In the laboratory, Bi2O3 (α, 4f7/2, main Bi3+ component of fitted peak, for Bi) shows a core-level binding energy of 158.4 eV.

According to lab measurements, Ta (4s1/2, for Ta) has a core-level binding energy of 563 eV.

In the laboratory, Cr (2p3/2, ion etched, for Cr) shows a core-level binding energy of 574 eV.

In the laboratory, Li2Si2O5 (amorphous, Si 2p, glass, for Si) shows a core-level binding energy of 102.7 eV.

In the laboratory, Sr3WO6 (powder, double perovskite, 4f5/2, W6+, doped with 0.5% Mn4+, before Al reduction, for W) shows a core-level binding energy of 37.48 eV.

In the laboratory, CeO2 (film, 3d, as-deposited film on stainless steel, all Ce4+, for Ce) shows a core-level binding energy of 883 eV.

According to lab measurements, Ni (3p3/2, for Ni) has a core-level binding energy of 66.2 eV.

According to lab measurements, ZrO2 (3d3/2, for Zr) has a core-level binding energy of 184 eV.